Reported measurements

compound	size of the valence band offset (measured) [meV]
(Al0.7Ga0.3)0.5In0.5P (film, with Al0.53In0.47P, (Al0.7Ga0.3)0.5In0.5P's edge is higher, 12 K)	55
In0.53Ga0.47As (InP grown on InGaAs, with InP)	260